Laboratory data

compound, source, magnetic order
"Na0.7FePO4 (Pnma, powder, olivine)", experimental, antiferromagnetic
Pb3Fe2WO9, experimental, antiferromagnetic
"GdBa2Cu3O7 (Gd sublattice, coexists with superconductivity)", experimental, antiferromagnetic
UCu0.9Sb2, experimental, ferromagnetic
"ErRh4B4 (reentrant superconductor, below about 1 K)", experimental, ferromagnetic
"EuPdSb (Pnma, TiNiSi type)", experimental, antiferromagnetic
Co2CrIn, experimental, ferromagnetic
Fe3Al (ordered), experimental, ferromagnetic
UAs0.8S0.2 (in fields below 20 kOe), experimental, antiferromagnetic
"Ni0.8342P0.1658 (amorphous, weak homogeneous ferromagnet)", experimental, ferromagnetic
"Er2Gd1Ga0.25Fe4.75O12 (Ia-3d, garnet)", experimental, ferrimagnetic
"CoCr2O4 (Fd-3m, spinel, spiral spin arrangement of Cr sublattice)", experimental, ferrimagnetic
GdMn2H4.3 (rhombohedral), experimental, antiferromagnetic
Nb2Co4O9 (P-3c1), experimental, antiferromagnetic
"Dy3Ru4Al12 (P63/mmc, Gd3Ru4Al12 type)", experimental, antiferromagnetic
"Dy3Al5O12 (noncollinear, six-sublattice)", experimental, antiferromagnetic